Reported measurements

| compound | Curie-Weiss temperature [K], experimental |
|---|---|
| Dy2O3 | -24 |
| ZnCr2O4 (spinel) | -390 |
| Mn0.3NbS2 (fit above 100 K) | 58 |
| Ce0.9Co4Sb10.2Sn1.8 (Im-3, filled skutterudite) | -4.3 |
| Pb0.5Fe3(SO4)2(OH)6 (jarosite) | -818 |
| K2AgF4 (β, Na2CuF4 type) | 1 |
| La0.968Mn0.968O3 | 170 |
| NdRh4B4 (CeCo4B4 type) | -6.2 |
| Cs2NaHoCl6 (fit 15-80 K) | -1.7 |
| Ni2MnSn (Fm-3m, L2_1) | 357 |
| FeB | 625 |
| (Ni0.92Fe0.08)79P13B8 (amorphous, from high-temperature susceptibility, corrected for Ni79P13B8 matrix) | 133 |
| UIr2Ge2 (P4/nmm, HT modification, CaBe2Ge2 type) | -230 |
| NdRh4P8Ge4 (Im-3, filled skutterudite, fitted over 100-200 K) | 0.64 |
| PrNi2Sn2 | 0 |
| Gd0.54V0.46 (amorphous) | 144 |
| TmPt2Si2 | 65 |
| Fe0.6005Co0.3995Cl2 (in the basal plane) | 14 |
| HoH2 (cubic, fcc Ho sublattice) | -5 |
| GdNi2B2C (along c) | 0.15 |
| V2O3 (fit above 500 K, with constant term, along c) | -740 |
| LaCrO3 (very approximate, Curie-Weiss law poorly obeyed) | -600 |
| TmAl (Pbcm) | -2 |
| DyFe4Al8 (I4/mmm, ThMn12 type) | -80 |